Laboratory data

When Ca9.5(SiO4)(PO4)3(SO4)2F2 (hexagonal) is measured, the unit cell is a = 9.46 Å, c = 6.91 Å. Researchers measured CuGa3Se5 (film, sphalerite cell, spray-pyrolysed) and found that its unit cell is a = 5.58 Å. When Ba7.79Ga14.81Si31.40 (polycrystal, clathrate, 298 K) is measured, the unit cell is a = 10.545 Å. Researchers measured YB22C2N (trigonal) and found that its unit cell is c = 44.786 Å. When Ba2CdFeAl2F14 (BaMnGaF7 type) is measured, the unit cell is a = 13.692 Å, b = 5.25 Å, c = 14.594 Å. When SmCo4B (P6/mmm, CeCo4B type, 298 K) is measured, the unit cell is a = 5.077 Å. When BiSBr (298 K) is measured, the unit cell is a = 8.02 Å, b = 9.7 Å, c = 4.01 Å. Researchers measured Ta3Sn (Pm-3n, A15) and found that its unit cell is a = 5.277 Å. Researchers measured Na2Ce2Sr6(PO4)6(OH)2 (P-3, apatite) and found that its unit cell is c = 7.182 Å. When AlPO4 (orthorhombic (pseudotetragonal)) is measured, the unit cell is a = 7.078 Å. When Sm (hcp (nonprimitive), along a) is measured, the unit cell is a = 3.629 Å. Researchers measured BaLaInO4 (monolayer Ruddlesden-Popper perovskite) and found that its unit cell is a = 12.932 Å, b = 5.906 Å, c = 5.894 Å. When SiP2O7 (K6_1 type) is measured, the unit cell is a = 7.46 Å. When Dy3CrS6 (orthorhombic) is measured, the unit cell is a = 13.23 Å, b = 16.44 Å, c = 3.76 Å. When AlN (film, epitaxial on Si(111), 140 PMOCVD cycles) is measured, the unit cell is a = 3.13 Å, c = 4.97 Å. Researchers measured ZnGa2O4 (Fd-3m, H1_1 (spinel type)) and found that its unit cell is a = 8.34 Å. When SnNMn3 (cubic, 298 K) is measured, the unit cell is a = 4.06 Å. When BaTaS3 (P63/mmc, hexagonal, BaVS3 type) is measured, the unit cell is a = 6.846 Å, c = 5.744 Å. Researchers measured HgBa2CaCu2O6 (tetragonal, unspecified oxygen excess) and found that its unit cell is a = 3.859 Å. Researchers measured CaAl12O19 (P63/mmc, hibonite (magnetoplumbite type)) and found that its unit cell is a = 5.564 Å, c = 21.892 Å. When UO2(TeO3) (schmitterite) is measured, the unit cell is a = 10.161 Å, b = 5.363 Å, c = 7.862 Å. Researchers measured Ti2Ni (Fd-3m, E9_3) and found that its unit cell is a = 11.29 Å. When Cd3Mg (powder, ordered, annealed and aged, 298 K) is measured, the unit cell is a = 6.234 Å, c = 5.045 Å. When LiCuVO4 is measured, the unit cell is a = 5.66 Å, b = 5.81 Å, c = 8.76 Å.